By experiment, one obtains for KBr (adiabatic) a bulk modulus of 15 GPa.

By experiment, one obtains for Pb0.795Tl0.205 (from single-crystal elastic constants, 200 K) a bulk modulus of 42.7 GPa.